Reported measurements

As measured, Nb (Im-3m, polycrystal, bcc, recrystallised sheet, 298 K) is found to have a Young's modulus of 122 GPa.
As measured, Al0.1CoCrFeNi (fcc) is found to have a Young's modulus of 203 GPa.